Reported measurements

| formula | band gap [eV], measured |
|---|---|
| ZnSe (cubic, 298 K) | 2.58 |
| CoSb2 (thermal gap, resistivity vs temperature, 450 to 600 K) | 0.17 |
| GaAs (direct, surface barrier photoresponse) | 1.37 |
| GaN (film, hexagonal, on (0001) sapphire, photoreflectance) | 3.4 |
| HfO2 | 6.0 |
| Tl2O3 (avicennite) | 1.6 |
| ZnSe (F-43m, zincblende, direct, low temperature, transmission and reflectivity) | 2.83 |
| Na8Sn2(Ge2S6)2 (monoclinic) | 2.06 |
| CdSe (film, direct, solution grown film, optical absorption) | 1.74 |
| InAs (direct) | 0.43 |
| CdS | 2.38 |
| CdS (F-43m, β, sphalerite) | 2.2 |
| Lu3Al5O12 (Ia-3d, garnet) | 7.0 |
| ZnIn2S4 (R3m, direct, allowed, optical, 300 K) | 2.86 |
| AgGaSe2 | 1.7 |
| Ag2.79Ba6Sn4.30S16 (cubic) | 1.58 |
| Ga2O3 (C2/m, β, indirect, optical absorption) | 4.43 |
| SiC (F-43m, 3C (β), indirect, 1.6 K) | 2.4 |
| Cs3Sb2I9 (2D layered, approximate) | 2.04 |
| ReSi1.75 (film, indirect, optical measurements, 298 K) | 0.12 |
| InSb (F-43m, zincblende, direct, 0 K) | 0.24 |
| Ga2Te3 (298 K) | 1.1 |
| CdTe (298 K) | 1.44 |
| Pb0.99Mn0.01Se (direct, optical absorption, 300 K) | 0.32 |